Copper zinc tin selenide (Cu₂ZnSnSe₄) (Eg = 1.0 eV) is a semiconductor.

Eg(Li₂SrSnS₄) = 3.1 eV.

SnMo₆S₆Se₂ is a metal (Eg = 0 eV).

Eg(NaK₃Sn₃Se₈) = 2.2 eV.